Task: give the experimental result for Si (metastable below 250 K, configuration unknown, for Fe-B pair).
Answer: defect level below the conduction band 0.52 eV

Q: What defect level below the conduction band has been measured for GaP (acceptor, substitutional, for V)?
A: 0.58 eV.

Q: What defect level below the conduction band has been measured for GaSb (donor, for S, 100 to 500 K)?
A: 0.075 eV.

Q: What defect level below the conduction band has been measured for InP (electron trap, for Fe)?
A: 0.24 eV.

Task: give the experimental result for Si (acceptor, -/0, for Au).
Answer: defect level below the conduction band 0.53 eV

Q: What defect level below the conduction band has been measured for GaAs (shallow donor, low concentration, for S)?
A: 0.006 eV.

Q: What defect level below the conduction band has been measured for Si (electron trap, radiation-induced, activation energy, for P-vacancy pair)?
A: 0.44 eV.

Task: give the experimental result for Si (donor (0/+), interstitial, for V).
Answer: defect level below the conduction band 0.45 eV

Q: What defect level below the conduction band has been measured for Si (double donor, 0/+, unresolved thermal donor species, for oxygen-related thermal donor)?
A: 0.07 eV.

Task: give the experimental result for C (Fd-3m, diamond, substitutional, for P).
Answer: defect level below the conduction band 0.59 eV

Task: give the experimental result for GaAs (for As vacancy-As interstitial pair).
Answer: defect level below the conduction band 0.3 eV

Task: give the experimental result for GaP (F-43m, zincblende, deep acceptor, second level, for Cr).
Answer: defect level below the conduction band 0.5 eV